Values from experiment

SrRh2 (Fd-3m, MgCu2 type) | experimental | unit cell a = 7.69 Å